Reported measurements

According to lab measurements, Al2O3 (R-3c, sapphire) has a Debye temperature of 1010 K.

In the laboratory, Li (from T^3 range at low temperature, calorimetric) shows a Debye temperature of 344 K.

In the laboratory, PbSe shows a Debye temperature of 138 K.

In the laboratory, PbS (elastic) shows a Debye temperature of 229 K.

In the laboratory, Mo (calorimetric, 1 to 10 K) shows a Debye temperature of 425 K.

According to lab measurements, Th (low temperature, calorimetric) has a Debye temperature of 168 K.

In the laboratory, Hg (solid, calorimetric, 31 to 232 K) shows a Debye temperature of 97 K.

According to lab measurements, Kr (solid, effective value at T near half the Debye temperature, calorimetric) has a Debye temperature of 60 K.

In the laboratory, Cr0.95V0.05 (Im-3m, bcc, low-temperature limit, calorimetric) shows a Debye temperature of 600 K.

In the laboratory, Al (fit over the temperature range, calorimetric, 19 to 773 K) shows a Debye temperature of 398 K.

In the laboratory, In (low temperature limit) shows a Debye temperature of 108 K.